According to lab measurements, PbF2 (298 K) has a formation enthalpy of -677 kJ/mol. In the laboratory, In2O3 (Sc2O3 type, 298 K) shows a formation enthalpy of -926.8 kJ/mol. According to lab measurements, ZnSe (α, selected average of second and third law values, 298.15 K) has a formation enthalpy of -176 kJ/mol. According to lab measurements, PbS (298 K) has a formation enthalpy of -98.6 kJ/mol. In the laboratory, FeBr3 (FeCl3 type) shows a formation enthalpy of -265 kJ/mol. In the laboratory, VO (298 K) shows a formation enthalpy of -418.4 kJ/mol. In the laboratory, UO2Br2 (298 K) shows a formation enthalpy of -1132.6 kJ/mol. According to lab measurements, BeO (hexagonal, 293 K) has a formation enthalpy of -610.9 kJ/mol. In the laboratory, K2S2O5 (298 K) shows a formation enthalpy of -1534 kJ/mol. In the laboratory, CuBr2 (298 K) shows a formation enthalpy of -130 kJ/mol. According to lab measurements, Mg3Bi2 (298 K) has a formation enthalpy of -132 kJ/mol. According to lab measurements, LiI (cubic, 298 K) has a formation enthalpy of -271.1 kJ/mol. According to lab measurements, Ni3Ti has a formation enthalpy of -140.3 kJ/mol. In the laboratory, ThCl4 (I41/a, tetragonal, 298 K) shows a formation enthalpy of -1186.8 kJ/mol. In the laboratory, Zn3P2 (tetragonal, 298 K) shows a formation enthalpy of -159 kJ/mol. In the laboratory, AgO (298 K) shows a formation enthalpy of -12.15 kJ/mol. In the laboratory, Cr5Si3 (298 K) shows a formation enthalpy of -223.01 kJ/mol. According to lab measurements, ZnF2 (P42/mnm, rutile) has a formation enthalpy of -764 kJ/mol. In the laboratory, GeO (anhydrous black form) shows a formation enthalpy of -248.9 kJ/mol. According to lab measurements, Sr(OH)2 (298 K) has a formation enthalpy of -959 kJ/mol. According to lab measurements, BaI2 (298 K) has a formation enthalpy of -602.9 kJ/mol. According to lab measurements, SmF2 has a formation enthalpy of -1180 kJ/mol. In the laboratory, CrO3 (298 K) shows a formation enthalpy of -595 kJ/mol. In the laboratory, NiSi2 shows a formation enthalpy of -87.7 kJ/mol.